Values from experiment

Ga (α) | measured | superconducting temperature 1.09 K
Ba4C60 (Immm, body-centered orthorhombic) | measured | superconducting temperature 7 K
V3Ga | measured | superconducting temperature 15.1 K
Ba2YCu3O7 (Pmmm, defect perovskite, oxygen annealed at 425 C) | measured | superconducting temperature 92 K
NbRe (I-43m, A12 (chi phase)) | measured | superconducting temperature 9.7 K
PbMo6S8 (PbMo6S8 type) | measured | superconducting temperature 15 K
Al0.95Be0.05Nb3 (highest measured value) | measured | superconducting temperature 19.1 K
Hg (α) | measured | superconducting temperature 4.153 K